{"formula": "Pb0.92La0.08(Zr0.65Ti0.35)0.98O3 (ceramic, effective r_c = (n3/n1)^3 r33 - r13, unclamped, poled, 10 um grains)", "source": "lab-measured", "Pockels coefficient [pm/V]": 523}